Measured properties

In the laboratory, Bi2Te3 (rhombohedral) shows a hole mass of 0.51 m_e. In the laboratory, GaSb (density-of-states) shows a hole mass of 0.44 m_e.